Experimental results

Experiments find that BN (P63/mmc, hexagonal, pyrolytic BN, along c, 1073 K) has a thermal conductivity of 2.9 W/(m K).